Experiment gives GaP (with Si, Si's edge is higher) a size of the valence band offset of 0.8 eV.
Experiment gives GaAs (with Al0.3Ga0.7As) a size of the valence band offset of 0.18 eV.
Experiment gives Al2O3 (film, ALD oxide, strained InGaAs on GaAs, with In0.25Ga0.75As, In0.25Ga0.75As's edge is higher) a size of the valence band offset of 3.86 eV.
Experiment gives AlN (with GaN) a size of the valence band offset of 0.57 eV.
Experiments find that ZnTe (with Si, Si's edge is higher) has a size of the valence band offset of 0.85 eV.
Experiment gives MgO (film, plasma-enhanced MBE film, with GaN, GaN's edge is higher) a size of the valence band offset of 1.1 eV.
Experiment gives Si (with InAs, Si's edge is higher) a size of the valence band offset of 0.15 eV.
Experiments find that SiO2 (amorphous, film, PECVD SiO2, with Ga2O3, Ga2O3's edge is higher) has a size of the valence band offset of 1 eV.
Experiments find that InSb (with Ge) has a size of the valence band offset of 0 eV.
Experiments find that AlSb (superlattice, with GaSb, GaSb's edge is higher) has a size of the valence band offset of 0.4 eV.
Experiments find that AlAs (with Ge) has a size of the valence band offset of 0.95 eV.
Experiments find that AlAs (with Ge) has a size of the valence band offset of 0.86 eV.
Experiments find that CaO (film, with GaN, GaN's edge is higher) has a size of the valence band offset of 1 eV.
Experiment gives ZnSe (approximate value, with GaAs, GaAs's edge is higher) a size of the valence band offset of 1 eV.
Experiment gives AlN (listed as AlN/InN, c-sapphire substrate, with InN) a size of the valence band offset of 1.32 eV.
Experiment gives LiCoO2 (film, with LiF, LiCoO2's edge is higher) a size of the valence band offset of 4.5 eV.